[experimental] HfC (Fm-3m, NaCl type, 298 to 1273 K): linear thermal expansion coefficient = 6.25 10⁻⁶/K
[experimental] TiN (CVD coating material, 298 K): linear thermal expansion coefficient = 9.5 10⁻⁶/K
[experimental] Cr0.964Si0.036 (98Cr-2Si by weight, well-annealed, provisional values, 1000 K): linear thermal expansion coefficient = 12.1 10⁻⁶/K
[experimental] Cu0.92Sn0.08 (470 K): linear thermal expansion coefficient = 20.45 10⁻⁶/K
[experimental] NiF2 (P42/mnm, rutile, in the basal plane, 298 K): linear thermal expansion coefficient = 7.2 10⁻⁶/K
[experimental] Al2O3 (R-3c, sapphire, 300 K): linear thermal expansion coefficient = 5.3 10⁻⁶/K
[experimental] Cu (600 K): linear thermal expansion coefficient = 18.9 10⁻⁶/K
[experimental] GaN (along a, 600 K): linear thermal expansion coefficient = 5 10⁻⁶/K
[experimental] Ti3SiC2 (along a): linear thermal expansion coefficient = 8.6 10⁻⁶/K
[experimental] Y3Sc2Ga3O12 (Ia-3d, garnet): linear thermal expansion coefficient = 6.55 10⁻⁶/K
[experimental] Pu (γ, average over axes, 483 to 583 K): linear thermal expansion coefficient = 34.7 10⁻⁶/K
[experimental] MgF2 (along c): linear thermal expansion coefficient = 13 10⁻⁶/K
[experimental] Tl (approximate value, 298 K): linear thermal expansion coefficient = 28 10⁻⁶/K
[experimental] SiC (F-43m, 3C, 293 K): linear thermal expansion coefficient = 3.26 10⁻⁶/K
[experimental] Ta5Si3 (P63/mcm, D8_8, along a, 293 to 1273 K): linear thermal expansion coefficient = 6.3 10⁻⁶/K
[experimental] AlPO4 (F-43m, high cristobalite, cubic, above transition at 202 C): linear thermal expansion coefficient = 1.93 10⁻⁶/K
[experimental] GeO2 (P42/mnm, tetragonal, directional average, 300 K): linear thermal expansion coefficient = 4.51 10⁻⁶/K
[experimental] La0.8Sr0.2CrO3: linear thermal expansion coefficient = 11.1 10⁻⁶/K
[experimental] Pt0.9Ir0.1 (293 K): linear thermal expansion coefficient = 8.31 10⁻⁶/K
[experimental] TiO2 (brookite, along b, 1173 K): linear thermal expansion coefficient = 6.9 10⁻⁶/K
[experimental] Sb (288 to 374 K): linear thermal expansion coefficient = 10.9 10⁻⁶/K
[experimental] Sn (273 to 373 K): linear thermal expansion coefficient = 20.5 10⁻⁶/K
[experimental] PuO2 (Fm-3m, fluorite, 293 to 1273 K): linear thermal expansion coefficient = 11 10⁻⁶/K
[experimental] Mg (along c, 400 K): linear thermal expansion coefficient = 28.9 10⁻⁶/K